Laboratory data

Experiment gives In0.98Mn0.02Sb (film, 1e+20 carriers per cm³, cyclotron mass in very high magnetic field, not band-edge mass, 295 K) a hole mass of 0.057 m_e.

Experiment gives InP (averaged) a hole mass of 0.4 m_e.

Experiments find that InP (weighted average) has a hole mass of 0.64 m_e.

Experiment gives CdTe (F-43m, sphalerite, along [100], heavy holes) a hole mass of 0.72 m_e.

Experiments find that PbTe (low temperature, longitudinal) has a hole mass of 0.25 m_e.

Experiment gives Sb2Te3 (R-3m, lower valence band, pocket principal axis m2) a hole mass of 0.34 m_e.

Experiment gives SiC (P63mc, 4H, 300 K) a hole mass of 1 m_e.

Experiments find that InSb (heavy hole, along [111]) has a hole mass of 0.45 m_e.

Experiment gives CuGaSe2 (uppermost valence band V1 (Gamma7), 10 K) a hole mass of 1.23 m_e.

Experiment gives Si (Fd-3m, diamond, heavy holes, 300 K) a hole mass of 0.5 m_e.

Experiments find that CdS (hexagonal, from low-temperature measurements) has a hole mass of 0.8 m_e.

Experiment gives Si (conductivity, 300 K) a hole mass of 0.386 m_e.